Measurements on Mg5(BO3)Cl2(OH)5(H2O)4 (at 589 nm, shabynite, least principal value) yield a refractive index of 1.543.
By experiment, one obtains for C (diamond, approximate, mid-infrared, 10 to 30 THz) a refractive index of 2.4.